Task: give the experimental result for CuFeO2 (octahedral site, for Fe, 4.4 K).
Answer: hyperfine field 520 kOe

Q: What hyperfine field has been measured for Ca0.1Y2.9Sn0.1Fe4.9O12 (garnet, octahedral a site, for Sn, 295 K)?
A: 159 kOe.